- Y: shear modulus (experimental) 26.73 GPa
- Fe72.5Ga27.5 (Fm-3m, DO3, along [110]): shear modulus (experimental) 6.5 GPa
- SiO2 (amorphous, fused quartz): shear modulus (experimental) 29.95 GPa
- Ba0.92Ca0.08TiO3 (ceramic, poled, Y55 at constant field, 298 K): shear modulus (experimental) 45.2 GPa
- Fe (isotropic-solid value): shear modulus (experimental) 86 GPa
- Al67Ti25Mn8 (Pm-3m, L1_2): shear modulus (experimental) 79 GPa
- Al (300 K): shear modulus (experimental) 24.45 GPa
- ZnTe: shear modulus (experimental) 23.5 GPa
- Au (Fm-3m, fcc, annealed, 298 K): shear modulus (experimental) 28 GPa
- Cu2O (Pn-3m, cuprite): shear modulus (experimental) 10.35 GPa
- NaCl (Fm-3m, halite): shear modulus (experimental) 14.4 GPa
- Ag: shear modulus (experimental) 29.7 GPa
- RbBr (polycrystal, 298 K): shear modulus (experimental) 6.5 GPa
- Fe (α, along [100]): shear modulus (experimental) 118 GPa
- CsCl (Pm-3m, CsCl type, Hill average from single-crystal constants, 293 K): shear modulus (experimental) 9.91 GPa
- Mg (hcp, maximum over crystal directions): shear modulus (experimental) 18.2 GPa